- Mo0.9Re0.1 (bcc): superconducting temperature (measured) 2.9 K
- YBa2Cu3O7 (film, orthorhombic, polycrystalline film on bare Si, coevaporated at 540 C with plasma excited oxygen, depressed relative to bulk): superconducting temperature (measured) 68 K
- C8KHg: superconducting temperature (measured) 1.9 K
- YBa2Cu3O6.85 (orthorhombic, maximum, near optimal oxygen content): superconducting temperature (measured) 92 K
- V3Ga (Pm-3n, A15, annealed 3 weeks at 610 C, slow cooled): superconducting temperature (measured) 15 K
- LaFeAsO0.45F0.55 (tetragonal): superconducting temperature (measured) 30 K
- HgBa2Ca2Cu3O8 (maximum Tc, with excess oxygen x): superconducting temperature (measured) 135 K
- Nb2.5SnV0.5: superconducting temperature (measured) 14 K